composition & method & thermal conductivity [W/(m K)] \\
\hline
Ru (hcp) & experiment & 103.67 \\
W (90 K) & experiment & 193 \\
Cu (mean over the range, electrolytic tough pitch copper, 77 to 300 K) & experiment & 410 \\
I2 (297.55 K) & experiment & 0.4581 \\
Bi2Te2.5Se0.5 (total, p-type) & experiment & 1.19 \\
Lu2SiO5 (C2/c, monoclinic, undoped, 303 K) & experiment & 4.9 \\
HoB4 (ceramic, pressed and sintered, 22-30% porosity, converted to zero porosity, 298 K) & experiment & 27.69 \\
SiO2 (amorphous, fused silica, 298 K) & experiment & 1.3 \\
Sn (white tin (tetragonal), 298 K) & experiment & 65.9 \\
AlN (373 K) & experiment & 203 \\
Pb0.689In0.311 (20 wt% In alloy, 358 K) & experiment & 17 \\
Cu (293 to 373 K) & experiment & 393.6 \\
UO2 (ceramic, 3-10% porosity, 1273 K) & experiment & 2.9 \\
Al & experiment & 239 \\
NaCl (230 K) & experiment & 8.6 \\
Cu (CDA 101 copper) & experiment & 400 \\
KI (lattice part, extrapolated to the melting point) & experiment & 0.35 \\
Ir (273 to 373 K) & experiment & 148 \\
Ag (373 K) & experiment & 391 \\
Ti (film, 298 K) & experiment & 13 \\
Si (600 K) & experiment & 64 \\
Ca0.076Zr0.924O1.924 (ceramic, 400 K) & experiment & 2.25 \\
Pt0.779Rh0.221 (293 K) & experiment & 35 \\
KF (Fm-3m, 300 K) & experiment & 8.3 \\
Fe (polycrystal, 1073 K) & experiment & 29.7 \\
SiC (ceramic, sintered, 298 K) & experiment & 83.6 \\
SiC (ceramic, sample density 3.1 g/cm3) & experiment & 100 \\
Fe (bcc, 298 K) & experiment & 75 \\
U (343 K) & experiment & 29 \\
BN (h-BN, bilayer, uncertainty 242, in the basal plane, 298 K) & experiment & 646 \\
Al2O3 (ceramic, sintered, 273 K) & experiment & 35 \\
Mo (1273 K) & experiment & 99 \\